Band-gap energy
- CaAu₅: 0 eV
- U₃Au₃Sn₄: 0 eV
- AuGa₂: 0 eV
- AuPb₂: 0 eV